Laboratory data

[experimental] VOPO4(H2O)2 (298 K): formation enthalpy = -2242.6 kJ/mol
[experimental] CdSiO3 (monoclinic, 298 K): formation enthalpy = -1189 kJ/mol